composition & method & activation energy of diffusion [eV] \\
\hline
Ge (combined data cover 730-930 C, for Ge) & experiment & 2.98 \\
Hg0.8Cd0.2Te (fast component, low Hg pressure, vacancy mechanism, at fixed Hg pressure, for Hg, 623 to 773 K) & experiment & 2.1 \\